{"formula": "Fe (300 K)", "source": "experimental", "heat capacity [J/(mol K)]": 24.53}
{"formula": "Al2SiO5 (P-1, kyanite, 296.3 K)", "source": "experimental", "heat capacity [J/(mol K)]": 121.1}
{"formula": "Ho (298 K)", "source": "experimental", "heat capacity [J/(mol K)]": 27.16}
{"formula": "P", "source": "experimental", "heat capacity [J/(mol K)]": 23.84}
{"formula": "Eu (bcc)", "source": "experimental", "heat capacity [J/(mol K)]": 25.8}
{"formula": "SnSe (polycrystal, 7.8e+18 carriers per cm³, n-type, 3% Sb-doped, sintered nanostructured, 300 K)", "source": "experimental", "heat capacity [J/(mol K)]": 50.4}
{"formula": "Fe0.947O (Fm-3m, wustite, 298 K)", "source": "experimental", "heat capacity [J/(mol K)]": 48.15}
{"formula": "Pb (Fm-3m, fcc, 273 K)", "source": "experimental", "heat capacity [J/(mol K)]": 26.1}
{"formula": "TiC (ceramic, 293 K)", "source": "experimental", "heat capacity [J/(mol K)]": 32.6}
{"formula": "MoS2 (α, 298 K)", "source": "experimental", "heat capacity [J/(mol K)]": 63.6}
{"formula": "Cr (bcc)", "source": "experimental", "heat capacity [J/(mol K)]": 22.9}
{"formula": "NaF (mean over the temperature range, 288 to 326 K)", "source": "experimental", "heat capacity [J/(mol K)]": 47}
{"formula": "Al4C3 (298.15 K)", "source": "experimental", "heat capacity [J/(mol K)]": 116.08}
{"formula": "Nb (listed as c_v, 293 K)", "source": "experimental", "heat capacity [J/(mol K)]": 25.1}
{"formula": "CaB4O7 (P21/c, 298 K)", "source": "experimental", "heat capacity [J/(mol K)]": 157.9}
{"formula": "Y3Al5O12 (garnet)", "source": "experimental", "heat capacity [J/(mol K)]": 360}